Reported measurements

Researchers measured LiNbO3 (at 633 nm, r22, low frequency, unclamped) and found that its Pockels coefficient is 6.8 pm/V.
Researchers measured CdS (P63mc, at 589 nm, wurtzite, rc, unclamped) and found that its Pockels coefficient is 4 pm/V.
When BaTiO3 (r13, 303 K) is measured, the Pockels coefficient is 8 pm/V.
When LiNbO3 (r13, clamped, 298 K) is measured, the Pockels coefficient is 8.6 pm/V.